Laboratory data

Task: give the experimental result for Ga (sublimation enthalpy).
Answer: cohesive energy 277 kJ/mol

Task: give the experimental result for Ni (sublimation enthalpy at 298.15 K, 298 K).
Answer: cohesive energy 422 kJ/mol

Q: What cohesive energy has been measured for Tc (standard atomization enthalpy)?
A: 648 kJ/mol.

Task: give the experimental result for Fe2O3 (atomisation enthalpy at 298 K, from tabulated formation and atomisation enthalpies, 298 K).
Answer: cohesive energy 2402 kJ/mol

Task: give the experimental result for Bi (enthalpy of atomisation of the solid metal).
Answer: cohesive energy 207 kJ/mol

Q: What cohesive energy has been measured for Ru (sublimation enthalpy to atoms)?
A: 650.6 kJ/mol.

Q: What cohesive energy has been measured for Cu (0 K)?
A: 336 kJ/mol.

Task: give the experimental result for Tl (atomisation enthalpy at 298.15 K, 298 K).
Answer: cohesive energy 182.2 kJ/mol

Q: What cohesive energy has been measured for Pd (enthalpy of atomisation at 298 K, 298 K)?
A: 372.3 kJ/mol.

Task: give the experimental result for P (white (P4 molecular), standard enthalpy of atomization).
Answer: cohesive energy 316.5 kJ/mol

Q: What cohesive energy has been measured for La (standard enthalpy of atomization, 298 K)?
A: 423 kJ/mol.

Task: give the experimental result for LiBr (standard enthalpy of atomisation at 298 K, 298 K).
Answer: cohesive energy 622.48 kJ/mol

Q: What cohesive energy has been measured for Cs (enthalpy of atomization)?
A: 78 kJ/mol.

Q: What cohesive energy has been measured for Ag (enthalpy of atomisation at 298 K, 298 K)?
A: 285 kJ/mol.

Q: What cohesive energy has been measured for C (standard enthalpy of atomization of the solid)?
A: 716.67 kJ/mol.

Task: give the experimental result for Ir (enthalpy of atomisation at 298 K, from standard state, 298 K).
Answer: cohesive energy 669 kJ/mol